Laboratory data

Researchers measured ZrN (cubic (A1)) and found that its microindentation hardness is 1990 kgf/mm².

When BaB6 (120 g load) is measured, the microindentation hardness is 2900 kgf/mm².

When OsSi2 is measured, the microindentation hardness is 1950 kgf/mm².

When Co37.5Fe37.5B15Si10 (amorphous, as-quenched metallic glass) is measured, the microindentation hardness is 820 kgf/mm².